Values from experiment

## MnLiPO4 (olivine type, Pmnb setting)
Experimental results
unit cell: a = 6.1 Å, b = 10.46 Å, c = 4.744 Å

## Ce0.8Zr0.2O2 (Fm-3m, powder, cubic fluorite, crystallite size about 22 nm, K-alpha2 subtracted)
Experimental results
unit cell: a = 5.372 Å

## Co2SiO4 (Fd-3m, γ (spinel), 300 K)
Experimental results
unit cell: a = 8.138 Å

## Mn2Gd (Fd-3m, Cu2Mg type (C15))
Experimental results
unit cell: a = 7.73 Å

## Ga4GeO8 (α)
Experimental results
unit cell: a = 12.169 Å, b = 3.005 Å, c = 9.414 Å

## LuB2 (P6/mmm, AlB2 type)
Experimental results
unit cell: a = 3.244 Å

## P4S3
Experimental results
unit cell: a = 10.63 Å, b = 9.69 Å, c = 13.72 Å

## MgFe2O4 (Fd-3m, powder, spinel)
Experimental results
unit cell: a = 8.384 Å

## K2Bi8Se13 (α, triclinic cell)
Experimental results
unit cell: a = 13.768 Å, b = 12.096 Å, c = 4.166 Å

## Tb2(SO4)3 (β, orthorhombic, diffuse lines, low accuracy)
Experimental results
unit cell: a = 12.68 Å, b = 8.72 Å, c = 10.25 Å

## Cu0.5Pb1.75GeS4 (cubic)
Experimental results
unit cell: a = 13.815 Å

## CsPbCl3 (tetragonal perovskite type)
Experimental results
unit cell: a = 5.59 Å, c = 5.63 Å